Experimental results

Bi by measurement -> heat of fusion 10.89 kJ/mol